Experiment gives B2O3 (amorphous, 298 K) a standard entropy of 79 J/(mol K).
Experiments find that MgCl2 (298 K) has a standard entropy of 89 J/(mol K).
Experiment gives Ca3Sb2 (298 K) a standard entropy of 157 J/(mol K).
Experiments find that TiN (Fm-3m, osbornite, 298 K) has a standard entropy of 30 J/(mol K).
Experiment gives BaSn3 (298 K) a standard entropy of 188 J/(mol K).
Experiment gives Bi2O3 (298.15 K) a standard entropy of 148 J/(mol K).
Experiments find that LiF (298 K) has a standard entropy of 36 J/(mol K).
Experiments find that Se (298 K) has a standard entropy of 43 J/(mol K).
Experiments find that Na2CO3 (298 K) has a standard entropy of 136 J/(mol K).
Experiment gives U3Si (298 K) a standard entropy of 167 J/(mol K).
Experiment gives Mg3Al2Si3O12 (pyrope, calorimetric, 298 K) a standard entropy of 266 J/(mol K).
Experiment gives Mg(OH)2 (298.15 K) a standard entropy of 63 J/(mol K).